Experimental results

As measured, MnWO4 (298 K) is found to have a heat capacity of 29.7 cal/(mol K). As measured, PbCO3 (286 to 320 K) is found to have a heat capacity of 21.1 cal/(mol K). As measured, Cu (average over range, 273 to 303 K) is found to have a heat capacity of 5.8 cal/(mol K). C (diamond, average over range, 273 to 303 K) was studied experimentally, and its heat capacity equals 1.3 cal/(mol K). Mo5Si3 (298 K) was studied experimentally, and its heat capacity equals 43.095 cal/(mol K). As measured, B (crystalline, not amorphous, 298.16 K) is found to have a heat capacity of 2.65 cal/(mol K). As measured, Sn2S3 (298 K) is found to have a heat capacity of 28.711 cal/(mol K). As measured, NbO2 (298 K) is found to have a heat capacity of 13.74 cal/(mol K). As measured, NH4CN (283 K) is found to have a heat capacity of 31.49 cal/(mol K). As measured, Na (298 K) is found to have a heat capacity of 7.06 cal/(mol K). Pr (P63/mmc, dhcp, 298 K) was studied experimentally, and its heat capacity equals 6.56 cal/(mol K). As measured, Al6Si2O13 (mullite, 298 K) is found to have a heat capacity of 77.83 cal/(mol K). La2(SO4)3 (constant value given for the temperature range, 273 to 373 K) was studied experimentally, and its heat capacity equals 66.9 cal/(mol K). Na3AlF6 (cryolite, 298 K) was studied experimentally, and its heat capacity equals 52.465 cal/(mol K). As measured, Pb2SiO4 (crystalline, 298 K) is found to have a heat capacity of 32.78 cal/(mol K). Al(OH)3 (298 K) was studied experimentally, and its heat capacity equals 22.26 cal/(mol K). As measured, Cs (in region of a transition or heat effect, 298.15 K) is found to have a heat capacity of 7.67 cal/(mol K). Mn3Si (293 K) was studied experimentally, and its heat capacity equals 23.87 cal/(mol K). As measured, Fe3C (cementite, 298 K) is found to have a heat capacity of 25.3 cal/(mol K). As measured, S (rhombic, 298 K) is found to have a heat capacity of 5.45 cal/(mol K). NbCr2 (298 K) was studied experimentally, and its heat capacity equals 17.464 cal/(mol K). U3O8 (295 K) was studied experimentally, and its heat capacity equals 59.85 cal/(mol K). Rb2Si4O9 (298 K) was studied experimentally, and its heat capacity equals 64.742 cal/(mol K). As measured, PbB4O7 (289 to 371 K) is found to have a heat capacity of 41.4 cal/(mol K). V2O5 (298 K) was studied experimentally, and its heat capacity equals 31 cal/(mol K). As measured, CrSb (298 K) is found to have a heat capacity of 12.7 cal/(mol K). Ca (Fm-3m, fcc) was studied experimentally, and its heat capacity equals 6.29 cal/(mol K). As measured, PbCl2 (298 K) is found to have a heat capacity of 18.5 cal/(mol K). Cr (critically evaluated Cp, 298 K) was studied experimentally, and its heat capacity equals 5.56 cal/(mol K). As measured, K4Fe(CN)6(H2O)3 (273 to 310 K) is found to have a heat capacity of 114.5 cal/(mol K). KClO3 (298 K) was studied experimentally, and its heat capacity equals 23.96 cal/(mol K). As measured, Eu2O3 (298 K) is found to have a heat capacity of 29.2 cal/(mol K).